Laboratory data

[lab-measured] ZnSO4(H2O)7 (P212121, at 589 nm, goslarite, artificial crystals, least principal value): refractive index = 1.4568